LiInTe2 is known to have an energy gap of around 1.5 eV. CeInCu2 is a metal, with no energy gap.